Laboratory data

- BaC2 (C11 type): unit cell (lab-measured) a = 4.4 Å, c = 7.06 Å